Experimental results

[experimental] Be (100 K): resistivity = 0.09 μΩ cm
[experimental] Fe (293 K): resistivity = 9.78 μΩ cm
[experimental] Y (polycrystal, 78.2 K): resistivity = 15.5 μΩ cm
[experimental] Fe (pure, free of lattice defects, 298 K): resistivity = 9.71 μΩ cm
[experimental] Fe0.702Al0.298: resistivity = 167 μΩ cm
[experimental] Cu0.925Au0.075 (80 wt% Cu, 350 K): resistivity = 5.65 μΩ cm
[experimental] Mo (273 K): resistivity = 5.08 μΩ cm
[experimental] Cu (high purity, 293 K): resistivity = 1.684 μΩ cm
[experimental] Bi2Sr2CaCu2O8 (Tc 89 K, in the basal plane, 300 K): resistivity = 756 μΩ cm
[experimental] W (ideal, residual resistivity subtracted, 80 K): resistivity = 0.6 μΩ cm
[experimental] AuCu3 (atomically ordered): resistivity = 4 μΩ cm
[experimental] Cu (ETP copper, annealed, 300 K): resistivity = 1.71 μΩ cm